Experiments find that Mg (293 K) has a resistivity of 4.52 μΩ cm. Experiments find that HfC0.98 (298 K) has a resistivity of 39 μΩ cm.